Reported measurements

compound & method & magnetic order \\
\hline
MnPS3 (few-layer flakes, 6 to 13 layers) & experiment & antiferromagnetic \\
FePS3 (C2/m, FePS3 type) & experiment & antiferromagnetic \\
Fe75P18C7 (amorphous, liquid-quenched alloy, ferromagnetic at room temperature) & experiment & ferromagnetic \\
TbMo6Se8 (Chevrel phase) & experiment & antiferromagnetic \\
Fe0.926O (wustite) & experiment & antiferromagnetic \\
BaCo2Fe16O27 (W-type) & experiment & ferrimagnetic \\
Ba0.75Sr0.25Fe12O19 (ceramic, M-type hexaferrite) & experiment & ferrimagnetic \\
ErMnO3 & experiment & antiferromagnetic \\
NdCu3Mn4O12 (Im-3, A-site-ordered perovskite) & experiment & ferrimagnetic \\
NaCrSe2 & experiment & antiferromagnetic \\
KNiPO4 & experiment & antiferromagnetic \\
TbHg (Pm-3m, CsCl type) & experiment & antiferromagnetic \\
CuNb2O6 (orthorhombic) & experiment & antiferromagnetic \\
Co3Sn2S2 (rhombohedral) & experiment & ferromagnetic \\
DyRh2Ge2 & experiment & antiferromagnetic \\
Sr2CoOsO6 (double perovskite, two interpenetrating type II orderings) & experiment & antiferromagnetic \\
DyAlO3 (uniaxial) & experiment & antiferromagnetic \\
Sr2FeMoO6 (B-site ordered perovskite) & experiment & ferrimagnetic \\
Sr2MnMoO6 (double perovskite) & experiment & antiferromagnetic \\
Cr2Te3 (NiAs type with ordered Cr vacancies) & experiment & ferromagnetic \\
PrBa2Cu3O7 (Pmmm, orthorhombic) & experiment & antiferromagnetic \\
Ba2Mg2Fe12O22 (Y-type) & experiment & ferrimagnetic \\
DyFeO3 (compensated, between about 2 K and 50 K; weakly ferromagnetic (canted) above about 50 K) & experiment & antiferromagnetic \\
LaMn0.5Co0.5O3 (perovskite, insulating) & experiment & ferromagnetic \\